Measured properties

formula	unit cell (experimental)
AlN (P63mc, film, wurtzite, c-plane epitaxial film on sapphire, nearly strain-free)	a = 3.112 Å, c = 4.981 Å
TbInAu2 (Im-3m, powder, W type, disordered cubic subcell, annealed at 500 C)	a = 3.455 Å